compound	effective paramagnetic moment (experimental) [μB]
NaFeF4 (powder, fit above 450 K, for Fe)	5.93
U3Cu3Sn4 (I-43d, polycrystal, Y3Au3Sb4 type, Curie-Weiss fit above 100 K, for U)	3.34
Cr0.973Co0.027 (Curie-Weiss fit after subtracting Cr matrix susceptibility, for Co, 380 to 582 K)	3.4
TmAu2 (I4/mmm, for Tm)	7.62
Pd0.99Gd0.01 (for Gd)	7
Nd (α, for Nd, 298 K)	3.45
K3Mn(CN)5OH (for Mn, 298 K)	2.92
Gd7Rh3 (for Gd)	8.35
FeO (Fm-3m, for Fe)	4.6
CuS (covellite, Curie-Weiss fit, synthetic sample, averaged over all Cu, for Cu, 10 to 195 K)	0.27
K2BaCo(NO2)6 (for Co, 90 K)	1.74
MnTa4S8 (2H-type intercalate, from high-temperature susceptibility, for Mn)	4.8